Values from experiment

Fe0.942Si0.058 (3 wt% Si, 298 K) was studied experimentally, and its magnetic anisotropy constant equals 0.036 MJ/m³.